Researchers measured Te (crystalline, at 8 mm and 3.2 cm wavelength, in the basal plane) and found that its static permittivity is 33.
Researchers measured PbNb2O6 and found that its static permittivity is 250.
When GaAs (semi-insulating, at 10 GHz) is measured, the static permittivity is 13.
Researchers measured MgO (film, at 1 MHz, 80 nm MBE film on p-GaN, 298 K) and found that its static permittivity is 9.9.
Researchers measured Si3N4 (ceramic, approximate, at 1 MHz, pressureless sintered) and found that its static permittivity is 9.4.
Researchers measured CdS (unclamped, hexagonal 6mm, in the basal plane) and found that its static permittivity is 9.3.
Researchers measured Nd4Ti9O24 (ceramic, at 8 GHz) and found that its static permittivity is 38.
When TiO2 (P42/mnm, rutile, in the basal plane) is measured, the static permittivity is 89.
When Al2O3 (ceramic, at 1 MHz) is measured, the static permittivity is 9.7.
Researchers measured Al2O3 (R-3c, sapphire, 1 kHz to 1 GHz, along c, 773 K) and found that its static permittivity is 12.
Researchers measured BiFeO3 (ceramic, doped with 0.125 at.% Co) and found that its static permittivity is 70.
Researchers measured Si3N4 (radar frequency) and found that its static permittivity is 6.1.
Researchers measured MgSO4(H2O)7 (along optical axis of middle refractive index) and found that its static permittivity is 6.
Researchers measured S (mean over directions, 293 K) and found that its static permittivity is 4.
Researchers measured Pb0.7Ca0.3ZrO3 (ceramic, microwave frequency) and found that its static permittivity is 132.
When KH2PO4 (at 100 kHz, along c, 298 K) is measured, the static permittivity is 20.